Measured properties

compound, source, refractive index
"K2Na4Ca3Ti2Be4Si12O38 (Fddd, odintsovite, white light, greatest principal value)", experimental, 1.675